MoN (hexagonal δ-MoN, approximate, disordered N sites, ambient-pressure synthesis) | experimental | superconducting temperature 5 K
CeCu2Si2 (polycrystal, less clean sample) | experimental | superconducting temperature 0.66 K
NbC0.968 (cubic) | experimental | superconducting temperature 10.6 K
TmMo6S8 (R-3, Chevrel phase, rhombohedral) | experimental | superconducting temperature 2.1 K
HgBa2Ca2Cu3O8 (polycrystal, Hg-1223, onset, O2 annealed) | experimental | superconducting temperature 135 K
CeCu2Si2 (I4/mmm, ThCr2Si2 type) | experimental | superconducting temperature 0.6 K
La0.05Ce0.25Pr0.35Nd0.35O0.5F0.5BiS2 | experimental | superconducting temperature 3.69 K
SrC6 (first stage) | experimental | superconducting temperature 1.65 K
Y2Ba4Cu7O14.09 (powder, 247, reduced sample, superconducting volume fraction about 15%) | experimental | superconducting temperature 30 K
WC (Fm-3m, B1 (NaCl), maximum reported, may be off-stoichiometric) | experimental | superconducting temperature 10 K
YBa2Cu3O7 (film, zero resistance, plasma MOCVD at 670 C in N2O on LaAlO3) | experimental | superconducting temperature 90 K
AgMo4S5 (R-3, hR15 (Mo6PbS8 type)) | experimental | superconducting temperature 9.1 K
Bi1.6Pb0.3Mo0.1Sr2Ca2Cu3O10 (ceramic, 2223, nominal cation composition, oxygen content not determined) | experimental | superconducting temperature 109 K
HgBa2CaCu2O7 | experimental | superconducting temperature 120 K
LiTi2O4 | experimental | superconducting temperature 13 K
SmFeAsO0.8F0.2 (P4/nmm, powder, ZrCuAsSi type) | experimental | superconducting temperature 49 K
Ir (Fm-3m, fcc) | experimental | superconducting temperature 0.125 K
LiTiSe2 (P-3m1, powder, 1T, nominal Li content) | experimental | superconducting temperature 2.4 K
Na0.31CoO2(H2O)1.3 (polycrystal) | experimental | superconducting temperature 4.3 K
Rb3C60 (powder, nominal composition from 3:1 mixture, shielding onset fraction at least 7%) | experimental | superconducting temperature 30 K
Fe0.05Ni0.05Zr0.9 | experimental | superconducting temperature 3.9 K
Bi2Sr2Eu1.64Ce0.36Cu2O10 (P4/nmm) | experimental | superconducting temperature 27 K
CuMo3S4 (Chevrel phase) | experimental | superconducting temperature 10.5 K
Sr4V2O6Fe2As2 (42622 type, maximum Tc) | experimental | superconducting temperature 37 K